Li6MoN4 (P42/nmc, fluorite-derived) | experimental | unit cell a = 6.673 Å, c = 4.925 Å